Reported measurements

composition, source, unit cell
"Ca10(CrO4)7 (R3c, hexagonal cell)", experimental, "a = 10.776 Å, c = 38.119 Å"
"CeO2 (Fm-3m, fluorite)", experimental, a = 5.402 Å
"CoSi2 (Fm-3m, fluorite, 298 K)", experimental, a = 5.36 Å
"ZrNCl (α, FeOCl type)", experimental, "a = 4.08 Å, b = 3.52 Å, c = 8.57 Å"